Laboratory data

- SiO2 (amorphous): Young's modulus (lab-measured) 72.4 GPa
- ZnS: Young's modulus (lab-measured) 76 GPa
- Ni (polycrystal): Young's modulus (lab-measured) 206.84 GPa
- WC: Young's modulus (lab-measured) 708.04 GPa
- Cu (fcc, derived from single-crystal elastic constants, along [311]): Young's modulus (lab-measured) 96.2 GPa
- Cr (Im-3m, bcc, 298 K): Young's modulus (lab-measured) 279.65 GPa
- W (derived from tabulated single-crystal compliances, along [100]): Young's modulus (lab-measured) 389 GPa
- BeO (ceramic): Young's modulus (lab-measured) 370 GPa
- AlN (hexagonal, 1273 K): Young's modulus (lab-measured) 317.4 GPa
- Cu (approximate, engineering design value): Young's modulus (lab-measured) 125 GPa
- Ta (433.6 K): Young's modulus (lab-measured) 177.03 GPa
- Ti (approximate): Young's modulus (lab-measured) 110 GPa